Measured properties

composition	unit cell (experimental)
ZrSe2 (P-3m1, CdI2 type)	c = 6.13 Å